Experimental results

compound & method & heat capacity [J/(mol K)] \\
\hline
Ga2Se3 (α, 298 K) & experiment & 116.3 \\
SmF3 (298 K) & experiment & 96.2 \\
Fe2(SO4)3 (298 K) & experiment & 265 \\
Be & experiment & 17.1 \\
UO2 (298 K) & experiment & 64.1 \\
Fe (273 K) & experiment & 23.4 \\
Ca2SiO4 (β (larnite), 298 K) & experiment & 128.8 \\
MnO2 (293.8 K) & experiment & 56.61 \\
FeF2 (298 K) & experiment & 68.1 \\
ZnCl2 (solidified from melt, 294 to 372 K) & experiment & 77.67 \\
Ge2Sb2Te5 & experiment & 220 \\
C (polycrystal, diamond, bulk coarse-grained reference, 323 K) & experiment & 7.1 \\